Going from Eu3InP3 to Zn5In2S8, the band gap rises from 0.5 eV to 2.84 eV.